formula & method & solid solubility [per cm³] \\
\hline
SiC (approximate, for Al) & experiment & 2e+21 \\
Si (maximum, for Mn) & experiment & 3e+16 \\
Ge (maximum, for Zn) & experiment & 2.5e+18 \\
SiC (P63mc, 4H, maximum, grown by sublimation sandwich method, for Al) & experiment & 2e+21 \\